Band gap
- V3Al: 0 eV
- V2O5: 2.24 eV